composition, source, melting point [°C]
"Ca10(PO4)6(OH)2 (hydroxyapatite, synthetic)", experimental, 1614
"LaMgAl11O19 (magnetoplumbite, Nd-doped laser crystal)", experimental, 1910
"Ca3Al2O6 (Pm-3m, cubic, E9_1 type, incongruent)", experimental, 1535
Ga2PbSiS6 (incongruent), experimental, 702
Co2P, experimental, 1385
Te (approximate), experimental, 451
LaAl (incongruent), experimental, 859
Sr2Se3 (incongruent), experimental, 910